By experiment, one obtains for SiO2 (at 8200 nm, quartz, in the basal plane) a refractive index of 0.14154.